Measured properties

## Co (α hcp, 293 K)
Lab-measured results
density: 8830 kg/m³

## N2 (solid)
Lab-measured results
density: 1040 kg/m³

## MoB (tetragonal)
Lab-measured results
density: 8670 kg/m³

## FeI2 (hexagonal, 298 K)
Lab-measured results
density: 5320 kg/m³

## Y (polycrystal, 100 K)
Lab-measured results
density: 4490 kg/m³

## Ni (approximate, 293 K)
Lab-measured results
density: 8900 kg/m³

## FeNH4(SO4)2(H2O)12
Lab-measured results
density: 1710 kg/m³

## Cu (polycrystal, annealed)
Lab-measured results
density: 8910 kg/m³

## Mo (200 K)
Lab-measured results
density: 10200 kg/m³

## Cu (wrought, solid at melting point, 1357.65 K)
Lab-measured results
density: 8320 kg/m³

## ZnS (polycrystal, standard CVD)
Lab-measured results
density: 4080 kg/m³

## CO2 (solid, solid at equilibrium with its vapour, 216.55 K)
Lab-measured results
density: 1510 kg/m³

## I2 (298 K)
Lab-measured results
density: 4930 kg/m³

## Ir (1000 K)
Lab-measured results
density: 22200 kg/m³

## NH4Br (solid, 293 K)
Lab-measured results
density: 2430 kg/m³

## Na2S(H2O)9 (289 K)
Lab-measured results
density: 1430 kg/m³